Experimental results

| formula | melting point [K], measured |
|---|---|
| TaBr5 | 543 |
| Gd16Sb39 (incongruent) | 1053 |
| Na2CO3(H2O)10 (incongruent) | 306 |
| Al2O3 (R-3c, ruby, ruby, 0.05 wt% Cr) | 2313 |
| NaAlSi3O8 (albite) | 1370 |
| Au (ITS-90 freezing point at 1 atm) | 1337.3 |
| CdAs2 (I4122, tetragonal) | 894 |
| Nb2N (hexagonal, approximate, nitrogen loss on heating) | 2589 |
| WOF4 | 379.15 |
| NdBr3 (PuBr3 type) | 955 |
| Pb (Fm-3m, fcc) | 601 |
| SiO2 (cristobalite) | 2000 |
| Al2O3 | 2315 |
| Al(NO3)3(H2O)9 (incongruent) | 345 |
| Li3AlF6 (E) | 1058 |
| CoSb3 (skutterudite, incongruent, peritectic decomposition) | 1146 |
| Ho2O3 | 2669 |
| Se(CN)2 (orthorhombic) | 407 |
| Se (P3121, trigonal (metallic, gray)) | 494 |
| CuBr | 777 |
| MgAl2O4 (Fd-3m, spinel) | 2408 |
| Nb2N (hexagonal, approximate, uncertain owing to nitrogen loss) | 2589 |
| Cu | 1360 |
| TiBe12 | 1866 |